Experimental results

[measured] NaI (2s, for Na): core-level binding energy = 62.5 eV